By experiment, one obtains for Fe (Im-3m, α, bcc, ferromagnetic range, for V) a diffusion prefactor D0 of 0.61 cm²/s.
By experiment, one obtains for Zr (P63/mmc, α (hcp), for O) a diffusion prefactor D0 of 0.22 cm²/s.
By experiment, one obtains for SiO2 (amorphous, film, B2O3 vapor source, Ar ambient, for B) a diffusion prefactor D0 of 0.000123 cm²/s.
By experiment, one obtains for Al (fcc, self-diffusion, for Al) a diffusion prefactor D0 of 0.047 cm²/s.